Values from experiment

## ZnO (hexagonal)
Lab-measured results
piezoelectric coefficient e33: 1.3 C/m²

## Al0.97Sc0.03N (film, c-axis textured film)
Lab-measured results
piezoelectric coefficient e33: 1.7 C/m²